Reported measurements

Experiment gives Gd2SiO5 (monoclinic P, along b) a linear thermal expansion coefficient of 14 10⁻⁶/K.

Experiments find that MgO (ceramic, 293 to 973 K) has a linear thermal expansion coefficient of 13.4 10⁻⁶/K.

Experiment gives Ce2C3 (I-43d, polycrystal, Pu2C3 type, 373 to 1173 K) a linear thermal expansion coefficient of 14.7 10⁻⁶/K.

Experiments find that SiC (ceramic, hot-pressed, 0% porosity, 293 to 1673 K) has a linear thermal expansion coefficient of 4.6 10⁻⁶/K.

Experiments find that KCl has a linear thermal expansion coefficient of 40 10⁻⁶/K.

Experiment gives CsCl (300 K) a linear thermal expansion coefficient of 44.8 10⁻⁶/K.

Experiments find that La0.8Sr0.2AlO3 (ceramic, average over unstated temperature range) has a linear thermal expansion coefficient of 9.9 10⁻⁶/K.

Experiment gives LaMnO3 (ceramic, rhombohedral, porous sintered body, 1173 K) a linear thermal expansion coefficient of 11.33 10⁻⁶/K.

Experiment gives ZnS (polycrystal, vapor deposited, 298 K) a linear thermal expansion coefficient of 7 10⁻⁶/K.

Experiment gives Cu (fcc, 298 K) a linear thermal expansion coefficient of 16.6 10⁻⁶/K.

Experiment gives Bi (along c, 200 K) a linear thermal expansion coefficient of 16.2 10⁻⁶/K.

Experiments find that Hf (P63/mmc, hcp, annealed, 293 to 477 K) has a linear thermal expansion coefficient of 6.266 10⁻⁶/K.